Experimental results

Measurements on Bi2Sr2Ca0.4Y0.6Cu2O8.44 (Bi-2212, average cell of modulated structure) yield a unit cell of a = 5.448 Å, b = 5.439 Å, c = 30.416 Å.
Measurements on K2ReF6 (hexagonal) yield a unit cell of a = 5.86 Å, c = 4.6 Å.
Measurements on Nb44Cr6Al36C14 (Fd-3m, eta (filled Ti2Ni type)) yield a unit cell of a = 11.71 Å.
By experiment, one obtains for NpF4 (monoclinic ZrF4 type, body-centred I2/c setting) a unit cell of a = 10.28 Å, b = 10.64 Å, c = 8.32 Å.
Measurements on MgFeBO4 yield a unit cell of a = 9.258 Å, b = 9.427 Å, c = 3.104 Å.
Measurements on GdAg2 (I4/mmm, MoSi2 type) yield a unit cell of a = 3.728 Å, c = 9.296 Å.
Measurements on HgGa2Se4 (tetragonal) yield a unit cell of a = 5.703 Å.
By experiment, one obtains for Na6Cs2(OH)2(H2O)5Zn6P6O24 (P63, cancrinite type) a unit cell of a = 12.794 Å, c = 5.066 Å.
Measurements on Cu3AsSe4 (disordered zincblende, high-temperature phase, above 713 K) yield a unit cell of a = 5.5 Å.
By experiment, one obtains for Cr3Te4 (monoclinic Cr3S4 type, I2/m setting) a unit cell of a = 6.89 Å, b = 3.94 Å, c = 12.35 Å.
Measurements on Zn(PO3)2 (polymorph with the short 4.96 A c axis) yield a unit cell of a = 9.734 Å, b = 8.889 Å, c = 4.963 Å.
Measurements on LuVO4 (I41/amd, powder, zircon, 298 K) yield a unit cell of a = 7.023 Å, c = 6.231 Å.
Measurements on Y (α, 298 K) yield a unit cell of a = 3.648 Å, c = 5.732 Å.
By experiment, one obtains for BiZn0.5Ti0.5O3 (tetragonal perovskite) a unit cell of a = 3.822 Å, c = 4.628 Å.
By experiment, one obtains for ErSi2 (hexagonal) a unit cell of a = 3.78 Å.
Measurements on Ca5Ga2As6 (orthorhombic) yield a unit cell of a = 13.224 Å, b = 11.357 Å, c = 4.138 Å.